Re2B is metallic, so its forbidden gap is 0 eV.

YbAlB4 is a metal (E_g = 0 eV).